Reported measurements

## BN (ceramic, perpendicular to grain, 298 K)
Experimental results
Young's modulus: 33.8 GPa

## Ag (nominal value, 300 K)
Experimental results
Young's modulus: 76 GPa